Laboratory data

formula, source, core-level binding energy [eV]
"TiC (C 1s, referenced to hydrocarbon C 1s at 285.0 eV, for C)", experimental, 281.6
"Gd (3d5/2, for Gd)", experimental, 1186
"Mo0.8Re0.2S2 (4f7/2, Re-Re dimer, for Re)", experimental, 41.4
"NiSO4 (2p, C 1s = 285.0 eV reference, for S)", experimental, 169.3
"Li (1s, for Li)", experimental, 54.3
"Pd (3d5/2, bulk metal, for Pd)", experimental, 335.1
"Au (4f5/2, referenced to Au 4f7/2 at 84.0 eV, annealed gold soaked in toluene, for Au)", experimental, 87.7
"NaCuO2 (2p, relative to highest occupied level, for Cu)", experimental, 933.2
"NaBr (1s, for Na)", experimental, 1071.7
"Ba(OH)2 (3d5/2, for Ba)", experimental, 779.5
"FePO4 (2p3/2 peak maximum; sample contains water of crystallization, for Fe)", experimental, 712.2
"NiO (2p3/2, main peak, lower component, for Ni)", experimental, 853.6